Measured properties

Measurements on ZnTe (F-43m, zincblende, 298 K) yield a unit cell of a = 6.082 Å.

By experiment, one obtains for AsI3 (R-3) a unit cell of a = 7.193 Å, c = 21.372 Å.

By experiment, one obtains for Tl2Ba2CaCu2O8 (2212) a unit cell of a = 3.85 Å, c = 29.31 Å.

By experiment, one obtains for LiCo(H2O)2(BP2O8)(H2O) (hexagonal) a unit cell of a = 9.434 Å, c = 15.728 Å.

By experiment, one obtains for Cr3C2 (orthorhombic) a unit cell of a = 2.83 Å, b = 5.54 Å, c = 11.47 Å.

Measurements on Sr2CuO2I2 (I4/mmm, K2NiF4 type) yield a unit cell of a = 4.03 Å.

By experiment, one obtains for (NH4)2PbFe(NO2)6 (J2_1 or related structure) a unit cell of a = 10.37 Å.

By experiment, one obtains for Fe(H2O)6SnCl6 (S6_1) a unit cell of a = 10.7 Å, c = 10.97 Å.